composition, source, unit cell
"GeS2 (GeS2(h), monoclinic)", measured, c = 11.436 Å
"Cs3H(SeO4)2 (R-3m, phase I, 470 K)", measured, "a = 6.426 Å, c = 23.447 Å"
"(Lu0.75Y0.25)3Al5O12 (lightly Pr-doped, nominal composition)", measured, a = 11.94 Å
Cu2S3Ge (cubic), measured, a = 5.3 Å
"KNiF3 (cubic perovskite, 78 K)", measured, a = 4.001 Å
"CaCO3 (aragonite, Pnam setting)", measured, "a = 5.741 Å, b = 7.968 Å, c = 4.959 Å"
"Bi (R-3m, A7, 293 K)", measured, "a = 4.537 Å, c = 11.837 Å"
Zr (bcc), measured, a = 3.61 Å
"MnCoSi (orthorhombic ordered Co2P type, 298 K)", measured, "a = 5.864 Å, b = 3.687 Å, c = 6.855 Å"
"Fe2Si (P-3m1, hexagonal)", measured, a = 4.052 Å
LiB3O5 (273 K), measured, "a = 8.461 Å, b = 7.412 Å, c = 5.179 Å"
Ho3CrS6 (orthorhombic), measured, "a = 13.15 Å, b = 16.4 Å, c = 3.7 Å"
K2Mn(SO4)2(H2O)4 (leonite type), measured, c = 9.95 Å
InYS3 (α), measured, "a = 11.4 Å, b = 19.8 Å"
"Tl0.4Mg0.4Cr1.6F6 (hexagonal tungsten bronze, orthorhombic deformation)", measured, "a = 7.277 Å, b = 12.555 Å, c = 7.416 Å"
"Zr0.8792Y0.2416O2.1208 (cubic, 12.08 mol% Y2O3)", measured, a = 5.146 Å
LiZn(H2O)2(BP2O8)(H2O) (hexagonal), measured, a = 9.469 Å
Cu3PS4, measured, b = 6.326 Å
"Fe72.5Ga27.5 (Pm-3m, L12)", measured, a = 3.675 Å
TiC (fcc), measured, a = 4.322 Å
CsBe4(BO3)3, measured, "a = 8.391 Å, b = 13.367 Å, c = 6.439 Å"
Ni3Pb2S2 (monoclinic), measured, "a = 9.645 Å, b = 5.577 Å, c = 5.602 Å"
PbF2 (cubic), measured, a = 5.954 Å
CaMgSi2O6 (diopside), measured, "a = 9.746 Å, b = 8.899 Å, c = 5.25 Å"
Y3Al5O12 (cubic (YAG)), measured, a = 12 Å
CdTe (300 K), measured, a = 6.48 Å
BaPd(CN)4(H2O)4 (monoclinic cell), measured, "a = 11.98 Å, b = 13.83 Å, c = 6.73 Å"
Sr(Cr0.5Ta0.5)O3, measured, a = 3.94 Å
"As2O3 (Fd-3m, arsenolite)", measured, a = 11.079 Å
"Al2SiO5 (kyanite, 298 K)", measured, b = 7.852 Å
Ga2MgO4 (cubic), measured, a = 8.295 Å
"La0.35Pr0.35Ca0.3MnO3 (film, tetragonally distorted perovskite, perovskite subcell (a/2), strained 60 nm film on SrTiO3)", measured, a = 3.879 Å